In the laboratory, Tb2O2Bi (I4/mmm, powder, ThCr2Si2 type) shows a Néel temperature of 11.1 K. According to lab measurements, CeSb (Fm-3m, NaCl type, first-order transition) has a Néel temperature of 16 K.